Values from experiment

formula, source, refractive index
"LiNbO3 (at 514 nm, in the basal plane, 298 K)", measured, 2.3
"YVO4 (I41/amd, at 1060 nm, tetragonal, in the basal plane)", measured, 2
"ZnTe (film, at 600 nm)", measured, 3.2
"B2O3 (amorphous, at 546.1 nm, 373 K)", measured, 1.5
"GeO2 (α-quartz type, in the basal plane)", measured, 1.7
"Al4Ta3O13(OH) (at 589 nm, simpsonite, along c)", measured, 2
KCl (at 300 nm), measured, 1.5
"CsYbF4 (at 589 nm, Ng' of crystal grains, may not be principal index, greatest principal value)", measured, 1.5
"NH4Rh(SO4)2(H2O)12 (at 589 nm, alum)", measured, 1.5
"KNbO3 (at 2000 nm, orthorhombic, least principal value)", measured, 2.1
"CuO (amorphous, blue light)", measured, 3.2
"InSb (at 7208 nm, at the band-gap wavelength, 300 K)", measured, 4
"Fe2O3 (at 671 nm, hematite, in the basal plane)", measured, 3
"LiNbO3 (at 1638.21 nm, grown from congruent melt, Li/Nb = 0.946, in the basal plane, 297.5 K)", measured, 2.2
"Co (at 590 nm, along c)", measured, 2.1
"GaSb (at 826.6 nm, 300 K)", measured, 4.4
"Ca2Fe3(AsO4)3O2(H2O)3 (C2/c, at 589 nm, arseniosiderite, greatest principal value)", measured, 1.9
"K2Ca23Si12O48 (at 589 nm, in the basal plane)", measured, 1.7
"ZnTe (film, at 700 nm, evaporated layer)", measured, 3
"Sb2S3 (at 589 nm, stibnite, middle principal value)", measured, 4.4
"Na2Si2Al2O8(H2O) (at 589 nm, middle principal value)", measured, 1.5
"Al0.804Ga0.196As (at 399.9 nm, pseudo-optical function, no surface overlayer correction)", measured, 4.2
InAs (at 400 nm), measured, 3.1
"SrSO4 (at 589 nm, celestine, middle principal value, 376 K)", measured, 1.6
"ZrSiO4 (I41/amd, zircon, average)", measured, 1.9
"SnO2 (at 589 nm, middle principal value)", measured, 2
"Nd (film, at 395 nm, evaporated)", measured, 0.89
"Li3Rb(OH)4 (at 589 nm, orthorhombic crystals, least principal value)", measured, 1.5
"K4Ce(SO4)4(H2O)3 (at 589 nm, middle principal value)", measured, 1.6
"Al2(PO4)(VO4)(H2O)6 (at 589 nm, metaschoderite, greatest principal value)", measured, 1.6
Pt(NH3)6Cl4 (middle principal value), measured, 1.7
"NaCl (Fm-3m, at 1555.14 nm, rock salt, in air)", measured, 1.5